Experimental results

By experiment, one obtains for Pr(Sr0.1Ca0.9)2Mn2O7 (approximate) a Néel temperature of 150 K. Measurements on TmCu6Al6 (I4/mmm, ThMn12 type) yield a Néel temperature of 3.9 K. Measurements on UN1.59 (body-centred cubic) yield a Néel temperature of 94 K. By experiment, one obtains for EuCr0.3Fe0.7O3 a Néel temperature of 415 K. By experiment, one obtains for Pr1.87Ce0.13CuO4 (I4/mmm, T') a Néel temperature of 120 K. By experiment, one obtains for MnTiO3 (R-3, ilmenite) a Néel temperature of 65 K. By experiment, one obtains for Mn0.25Cr0.75Sb a Néel temperature of 570 K. By experiment, one obtains for Na2IrO3 a Néel temperature of 13.3 K. By experiment, one obtains for Nb2Co4O9 (approximate) a Néel temperature of 30 K. Measurements on CeAl2 (approximate) yield a Néel temperature of 3.5 K. By experiment, one obtains for RbMnCl3 a Néel temperature of 86 K. By experiment, one obtains for RbMg0.35Mn0.65Cl3 a Néel temperature of 55 K.